[lab-measured] La0.6Sr0.4MnO3 (film, epitaxial on SrTiO3): magnetic order = ferromagnetic
[lab-measured] Gd (hexagonal): magnetic order = ferromagnetic